compound & method & superconducting temperature [K] \\
\hline
Bi2Sr2CaCu2O8 (overdoped, unspecified excess oxygen) & experiment & 80 \\
YBa2Cu3O7 (film, epitaxial (001) MOCVD film on LaAlO3, oxygen annealed) & experiment & 90 \\
LaOFeP (approximate) & experiment & 6 \\
YBa2Cu3O6.95 (ceramic, approximate, transition width 2-5 K) & experiment & 93 \\